Laboratory data

Nd7Al3Si8N20O (trigonal) was studied experimentally, and its unit cell equals a = 10.043 Å, c = 10.95 Å.

As measured, Bi5Cu4S10 is found to have a unit cell of a = 17.539 Å, b = 3.931 Å, c = 12.847 Å.

MgO (Fm-3m, rock-salt, 298 K) was studied experimentally, and its unit cell equals a = 4.21 Å.

As measured, Ca3Fe2TiO8 (powder, Pcm21 setting) is found to have a unit cell of a = 5.527 Å, b = 11.212 Å, c = 5.437 Å.

KZrS2 (R-3m, powder, Ia (α-NaFeO2 type)) was studied experimentally, and its unit cell equals a = 3.718 Å, c = 22.2 Å.

CePt3B (P4mm, powder, tetragonal, 15.3 K) was studied experimentally, and its unit cell equals a = 3.994 Å, c = 5.062 Å.

ScTaN2 (P63/mmc, powder, ScMN2-type (inverse MAX phase)) was studied experimentally, and its unit cell equals a = 3.053 Å, c = 10.569 Å.

As measured, CsFe(BP3O11) (orthorhombic) is found to have a unit cell of a = 8.537 Å, b = 12.783 Å, c = 8.335 Å.

BaCO3 (orthorhombic) was studied experimentally, and its unit cell equals a = 8.835 Å.

SiC (P63mc, 6H, 300 K) was studied experimentally, and its unit cell equals a = 3.08 Å, c = 15.1 Å.

As measured, Ba2Nd3F(SiO4)3 (P63/m, apatite) is found to have a unit cell of a = 9.803 Å, c = 7.182 Å.

Na0.4Y0.6F2.2 (cubic, fluorite type, doped with about 1 mol% Nd, 298 K) was studied experimentally, and its unit cell equals a = 5.52 Å.

GdCa4O(BO3)3 was studied experimentally, and its unit cell equals a = 8.095 Å.

As measured, SiO2 (silica-ZSM-48, porosil framework, may contain organic template) is found to have a unit cell of a = 14.2 Å, b = 20.1 Å, c = 8.4 Å.

Co1.6Ni0.4VO4 (Fd-3m, spinel) was studied experimentally, and its unit cell equals a = 8.372 Å.

CuInSnSe4 (film, sphalerite cell, spray-pyrolysed) was studied experimentally, and its unit cell equals a = 5.69 Å.

As measured, CaZnSi2O6 (petedunnite, 298 K) is found to have a unit cell of a = 9.82 Å, b = 9 Å, c = 5.27 Å.

HgGa6Se10 (F-43m, sphalerite, solid solution, 90 mol% Ga2Se3 in 3HgSe-Ga2Se3) was studied experimentally, and its unit cell equals a = 5.484 Å.

As measured, C18AlCl3.3 (stage 2 graphite intercalation compound, c-axis identity period (layer repeat)) is found to have a unit cell of c = 12.83 Å.

Nb4Co2O (Fd-3m, eta (filled Ti2Ni type)) was studied experimentally, and its unit cell equals a = 11.6 Å.

As measured, Yb2SnS4 (orthorhombic) is found to have a unit cell of a = 15.2 Å, b = 8.86 Å, c = 11.28 Å.

As measured, Mn (complex bcc) is found to have a unit cell of a = 8.912 Å.

As measured, SnS (GeSe type, 298 K) is found to have a unit cell of a = 4.34 Å, b = 3.99 Å, c = 11.2 Å.

Ni10P3Sn (T1, Ni10P3Sn type) was studied experimentally, and its unit cell equals c = 9.607 Å.

As measured, S (rosickyite (γ-sulfur)) is found to have a unit cell of a = 8.52 Å, b = 13.05 Å, c = 8.23 Å.

As measured, Zr2PbC (P63/mmc, M2AX (211 MAX phase)) is found to have a unit cell of a = 3.38 Å, c = 14.66 Å.

MnNb2O6 (columbite) was studied experimentally, and its unit cell equals a = 14.42 Å.

CeFe11TiN (I4/mmm, ThMn12 type) was studied experimentally, and its unit cell equals a = 8.62 Å, c = 4.84 Å.

As measured, CuSeO3(H2O)2 (chalcomenite) is found to have a unit cell of b = 9.12 Å, c = 7.37 Å.

As measured, Mg3Si2O5(OH)4 (antigorite, natural serpentinite sample, orthorhombic six-layer cell) is found to have a unit cell of b = 9.206 Å.

MnO2 (P42/mnm, rutile type) was studied experimentally, and its unit cell equals a = 4.41 Å, c = 2.88 Å.

As measured, YSi2 (P6/mmm, AlB2 type) is found to have a unit cell of a = 3.85 Å, c = 4.14 Å.